Experimental results

Experiments find that C (0 K) has a cohesive energy of 711.2 kJ/mol.

Experiments find that P (sublimation enthalpy at 298 K, 298 K) has a cohesive energy of 316.5 kJ/mol.

Experiments find that Re (hcp, standard enthalpy of atomisation, 298 K) has a cohesive energy of 774 kJ/mol.

Experiments find that Nb (enthalpy of atomization at 298 K, 298 K) has a cohesive energy of 725.9 kJ/mol.

Experiment gives Al (enthalpy of atomization at 298.15 K, 298.15 K) a cohesive energy of 326.4 kJ/mol.

Experiment gives Cs2O (atomization energy of the solid, per formula unit) a cohesive energy of 723 kJ/mol.

Experiment gives Ge (standard enthalpy of atomisation) a cohesive energy of 377 kJ/mol.

Experiment gives Eu (enthalpy of atomisation at 298.15 K, 298.15 K) a cohesive energy of 175.3 kJ/mol.